Table 4. Band-gap energy of some solids
Material	E_g (eV)
HgSb4S8	1.68
K2BaSnS4	3.09
As2S3	2.5
Ag2SO3	3.31